Values from experiment

In the laboratory, Rb (bcc, standard enthalpy of atomization, 298 K) shows a cohesive energy of 81 kJ/mol. According to lab measurements, Mo (atomisation enthalpy at 298 K, from standard state, 298 K) has a cohesive energy of 658.1 kJ/mol. In the laboratory, Rh (enthalpy of atomisation at 298 K, 298 K) shows a cohesive energy of 556.5 kJ/mol. In the laboratory, La (standard enthalpy of atomisation) shows a cohesive energy of 431 kJ/mol. According to lab measurements, Mo (standard enthalpy of formation of gaseous atoms) has a cohesive energy of 656 kJ/mol. According to lab measurements, Nb (sublimation enthalpy at 298.15 K, 298 K) has a cohesive energy of 753 kJ/mol. According to lab measurements, C (graphite, enthalpy of atomization) has a cohesive energy of 725 kJ/mol. In the laboratory, Nb (atomization enthalpy at 298 K, 298 K) shows a cohesive energy of 772 kJ/mol. According to lab measurements, Tl (enthalpy of atomization from standard state, 298 K) has a cohesive energy of 182 kJ/mol. In the laboratory, U (enthalpy of atomisation) shows a cohesive energy of 535.6 kJ/mol. In the laboratory, B (sublimation enthalpy at 298.15 K, 298 K) shows a cohesive energy of 555.6 kJ/mol. According to lab measurements, Ag (Fm-3m, fcc, heat of atomization) has a cohesive energy of 286 kJ/mol. In the laboratory, V (enthalpy of atomization) shows a cohesive energy of 514 kJ/mol. In the laboratory, Cu (Fm-3m, A1 (fcc), enthalpy of sublimation at 298 K, 298 K) shows a cohesive energy of 336.8 kJ/mol. In the laboratory, Th (sublimation enthalpy to monatomic gas at 298 K, 298 K) shows a cohesive energy of 598.3 kJ/mol. In the laboratory, Cs (sublimation enthalpy at 298 K, 298 K) shows a cohesive energy of 79 kJ/mol. In the laboratory, Ag (sublimation enthalpy at 298 K, 298 K) shows a cohesive energy of 284.9 kJ/mol. In the laboratory, Au (standard enthalpy of atomisation, 298 K) shows a cohesive energy of 368 kJ/mol. According to lab measurements, Yb (ccp, atomization enthalpy at 298.15 K, not 0 K, 298.15 K) has a cohesive energy of 151.9 kJ/mol. According to lab measurements, Cr2O3 (298 K) has a cohesive energy of 2680.4 kJ/mol. In the laboratory, P (atomization enthalpy at 25 C, 298 K) shows a cohesive energy of 316.7 kJ/mol. In the laboratory, Ir (atomization enthalpy at 298 K, 298 K) shows a cohesive energy of 669.5 kJ/mol. In the laboratory, Re (enthalpy of atomisation at 298 K, from standard state, 298 K) shows a cohesive energy of 774 kJ/mol. According to lab measurements, CaTe has a cohesive energy of 662 kJ/mol.